Values from experiment

As measured, (NH4)2Fe(SO4)2(H2O)6 (for Fe) is found to have an effective paramagnetic moment of 5.55 μB.

MgFe(SO4)2(OH)(H2O)7 (botryogen, single-temperature value near room temperature, lowered by antiferromagnetic coupling, for Fe) was studied experimentally, and its effective paramagnetic moment equals 3.97 μB.

As measured, Yb2Pd3Ge5 (Ibam, polycrystal, U2Co3Si5 type, at 3 T, nearly divalent Yb, possible Yb3+ impurity contribution, for Yb) is found to have an effective paramagnetic moment of 0.81 μB.

As measured, YBa2Cu3O6.565 (orthorhombic, average per Cu ion, for Cu) is found to have an effective paramagnetic moment of 0.3 μB.

CrBr3 (Curie-Weiss fit above about 100 K, for Cr) was studied experimentally, and its effective paramagnetic moment equals 3.94 μB.

As measured, DyTl3 (Pm-3m, AuCu3 type, fit below 200 K, for Dy) is found to have an effective paramagnetic moment of 11.3 μB.

As measured, K2RhF6 (for Rh) is found to have an effective paramagnetic moment of 1.7 μB.

Sm2O3 (for Sm) was studied experimentally, and its effective paramagnetic moment equals 1.45 μB.